Measured properties

formula	unit cell (measured)
Sc (P63/mmc, hcp, α, 298 K)	a = 3.309 Å, c = 5.268 Å
GaAl11O17 (P63/mmc, β-alumina, ion-exchanged from Na β-alumina with about 25% excess soda)	a = 5.6 Å, c = 22.718 Å
Mn3As (D0_d)	c = 16.26 Å
Rb2ReCl6 (Fm-3m, K2PtCl6 type)	a = 9.97 Å
Ti0.337Fe0.663 (P63/mmc, C14 (MgZn2 type), 298 K)	a = 4.804 Å, c = 7.843 Å
K2S (Fm-3m, CaF2 type)	a = 7.4 Å
NaFe3Al6(Si6O18)(BO3)3O3F (R3m, buergerite)	a = 15.869 Å, c = 7.188 Å
Ag (face-centered cubic, printed as angstrom, possibly old kX scale, 293 K)	a = 4.077 Å